Values from experiment

Experiment gives Ni0.7Zn0.3Fe2O4 (Fd-3m, ceramic, spinel, X-ray density, spinel phase in composite sintered at 1220 C) a density of 5.376 g/cm³.
Experiments find that HgS (P3121, α, hexagonal) has a density of 8.176 g/cm³.
Experiment gives N4S4F4 (tetragonal, 293 K) a density of 2.326 g/cm³.
Experiments find that Bi(NO3)3(H2O)5 (given as specific gravity) has a density of 2.82 g/cm³.
Experiment gives Nd4Br6S3 (C2/c) a density of 5.35 g/cm³.
Experiment gives K2Ca5(SO4)6(H2O) (C2/c, görgeyite) a density of 2.95 g/cm³.
Experiment gives SrCO3 (strontianite, 298 K) a density of 3.7 g/cm³.
Experiment gives MgSeO3(H2O)6 (hexagonal, 298 K) a density of 2.09 g/cm³.